NdVO₄ (zircon)
Band gap: 3.72 eV

silver iodate (AgIO₃)
Band gap: 3.4 eV